Measurements on NiFe2O4 (K1, 293 K) yield a magnetic anisotropy constant of -0.0067 MJ/m³.
By experiment, one obtains for Fe0.938Si0.062 (Fe-3.2 wt% Si, grain-oriented) a magnetic anisotropy constant of 0.036 MJ/m³.
Measurements on Fe2O3 (γ (maghemite), 298 K) yield a magnetic anisotropy constant of -0.00464 MJ/m³.
Measurements on Fe3O4 (cubic, K1, 298 K) yield a magnetic anisotropy constant of -0.011 MJ/m³.
Measurements on FeCo (disordered (quenched), approximate, 298 K) yield a magnetic anisotropy constant of -0.02 MJ/m³.
By experiment, one obtains for Co (hexagonal, K1, 97 K) a magnetic anisotropy constant of 0.79 MJ/m³.
By experiment, one obtains for BaCo0.3Fe17.7O27 (P63/mmc, W-type hexaferrite, K1, 290 K) a magnetic anisotropy constant of 0.28 MJ/m³.
By experiment, one obtains for FeO(OH) (Pnma, α (goethite)) a magnetic anisotropy constant of 0.06 MJ/m³.
By experiment, one obtains for SrFe12O19 (M-type hexagonal ferrite, flame-fusion crystal, SrO:Fe2O3 1:5.8, 4% Fe2+) a magnetic anisotropy constant of 0.34 MJ/m³.
Measurements on Fe0.10Co0.20Ni0.70 (Fm-3m, fcc, K1; alloy percentages not stated as at.% or wt.%, 295 K) yield a magnetic anisotropy constant of -0.0029 MJ/m³.
By experiment, one obtains for Ni52Co3Fe18Ga27 (14M martensite, magnitude only, 300 K) a magnetic anisotropy constant of 0.05 MJ/m³.
Measurements on Fe0.5Co0.1Ni0.4 (K1; composition in %, 473 K) yield a magnetic anisotropy constant of 0.0019 MJ/m³.
Measurements on FePt (face-centered tetragonal) yield a magnetic anisotropy constant of 7 MJ/m³.
Measurements on Zn0.3Fe2.7O4 (90 K) yield a magnetic anisotropy constant of -0.0231 MJ/m³.
Measurements on CoFe2O4 (Fd-3m, spinel, bulk) yield a magnetic anisotropy constant of 0.3 MJ/m³.
By experiment, one obtains for MgFe2O4 (spinel) a magnetic anisotropy constant of -0.0035 MJ/m³.
By experiment, one obtains for Co (hcp, uniaxial, easy axis c, 298 K) a magnetic anisotropy constant of 0.41 MJ/m³.
Measurements on Li0.55Fe2.45O4 (disordered, 298 K) yield a magnetic anisotropy constant of -0.009 MJ/m³.
By experiment, one obtains for Fe0.3Ni0.7 (fcc, K1; nominal composition, 423 K) a magnetic anisotropy constant of 0.00024 MJ/m³.
Measurements on Fe3O4 (130 K) yield a magnetic anisotropy constant of 0 MJ/m³.
By experiment, one obtains for Ni49.5Fe14.5Mn4.0Ga26.0Co6.0 (uniaxial constant Ku, 298 K) a magnetic anisotropy constant of -0.16 MJ/m³.
By experiment, one obtains for Co (P63/mmc, hcp, 4.2 K) a magnetic anisotropy constant of 0.7719 MJ/m³.
Measurements on Fe3O4 (magnetite, K1, 298 K) yield a magnetic anisotropy constant of -0.0136 MJ/m³.
Measurements on Gd (hexagonal, K1, 10 K) yield a magnetic anisotropy constant of -0.085 MJ/m³.
Measurements on SrFe12O19 (uniaxial Ku) yield a magnetic anisotropy constant of 0.35 MJ/m³.
Measurements on Fe yield a magnetic anisotropy constant of 0.046 MJ/m³.
By experiment, one obtains for Co (uniaxial Ku1, 298 K) a magnetic anisotropy constant of 0.41 MJ/m³.
Measurements on Cu2MnAl (Fm-3m, L2_1, K1, previously reported value) yield a magnetic anisotropy constant of -0.00015 MJ/m³.
Measurements on Fe0.73Al0.27 (K1, disordered, 298 K) yield a magnetic anisotropy constant of -0.001 MJ/m³.
Measurements on MgFe2O4 (K1, 88 K) yield a magnetic anisotropy constant of -0.015 MJ/m³.
Measurements on Co0.7Zn0.3Fe2O4 (Fd-3m, spinel, 223 K) yield a magnetic anisotropy constant of 0.1203 MJ/m³.
By experiment, one obtains for Fe0.5Co0.1Ni0.4 (K1, 293 K) a magnetic anisotropy constant of 0.0061 MJ/m³.